{"formula": "Yb2O3 (approximate)", "source": "experimental", "melting point [°C]": 2400}
{"formula": "Ta2C", "source": "experimental", "melting point [°C]": 3327}
{"formula": "Nd3Ga5O12 (Ia-3d, garnet)", "source": "experimental", "melting point [°C]": 1515}
{"formula": "PdAs2 (congruent)", "source": "experimental", "melting point [°C]": 800}
{"formula": "CaF2", "source": "experimental", "melting point [°C]": 1403}
{"formula": "GaAs", "source": "experimental", "melting point [°C]": 1238}
{"formula": "ZnNd2S4 (incongruent)", "source": "experimental", "melting point [°C]": 1700}
{"formula": "RbAg4I5", "source": "experimental", "melting point [°C]": 232}
{"formula": "UN (under 253 kPa nitrogen)", "source": "experimental", "melting point [°C]": 2850}
{"formula": "BeO", "source": "experimental", "melting point [°C]": 2549}
{"formula": "Nb2O5 (α, monoclinic)", "source": "experimental", "melting point [°C]": 1491}
{"formula": "TlSr2Br5", "source": "experimental", "melting point [°C]": 560}
{"formula": "AgInSe2", "source": "experimental", "melting point [°C]": 780}
{"formula": "WOCl4 (I4)", "source": "experimental", "melting point [°C]": 211}
{"formula": "ZrS2 (hexagonal)", "source": "experimental", "melting point [°C]": 1550}
{"formula": "PI3", "source": "experimental", "melting point [°C]": 61.5}
{"formula": "P (yellow)", "source": "experimental", "melting point [°C]": 44.1}
{"formula": "Bi2Te3", "source": "experimental", "melting point [°C]": 584}
{"formula": "Mg2Zn3 (incongruent, peritectic, approximate)", "source": "experimental", "melting point [°C]": 410}
{"formula": "DyCl3", "source": "experimental", "melting point [°C]": 657}
{"formula": "Tl2LaBr5 (1% Ce-doped)", "source": "experimental", "melting point [°C]": 556}
{"formula": "BeI2", "source": "experimental", "melting point [°C]": 510}
{"formula": "Na (freezing point, IPTS-68)", "source": "experimental", "melting point [°C]": 97.819}
{"formula": "Si", "source": "experimental", "melting point [°C]": 1418}
{"formula": "Ti (bcc β)", "source": "experimental", "melting point [°C]": 1670}
{"formula": "FeO", "source": "experimental", "melting point [°C]": 1400}
{"formula": "Tb", "source": "experimental", "melting point [°C]": 1365}
{"formula": "NaHS(H2O)2", "source": "experimental", "melting point [°C]": 55}
{"formula": "As2Te3", "source": "experimental", "melting point [°C]": 360}
{"formula": "Sm2O3", "source": "experimental", "melting point [°C]": 2303}
{"formula": "S (cyclododecasulfur S12 (orthorhombic))", "source": "experimental", "melting point [°C]": 148}
{"formula": "Co7W6 (incongruent)", "source": "experimental", "melting point [°C]": 1620}